Reported measurements

formula	formation enthalpy (lab-measured) [kJ/mol]
AlOOH (diaspore, 298 K)	-999
SiO2 (amorphous, 298.15 K)	-901.6
ZrB2 (298 K)	-323
Sr2UO5 (298 K)	-2635.6
BaSi2O5 (298 K)	-2553.1
NH4NO3 (IV, 298 K)	-365.56
CaBr2 (298 K)	-675
Fe2TiO4 (ulvospinel, 298.15 K)	-1493.8
Li3AlN2 (cubic, 298 K)	-567.8
Ni(OH)2 (α, 298 K)	-529.7
Co0.92Se (γ, 873 K result recalculated to 298 K with estimated heat capacity, 298 K)	-57.4
AmO2 (Fm-3m, fluorite)	-932
Ca0.33V2O5 (298 K)	-1774
MgCO3 (298 K)	-1113.7
AgF2 (298 K)	-370
YNi5 (CaCu5 type)	-204.6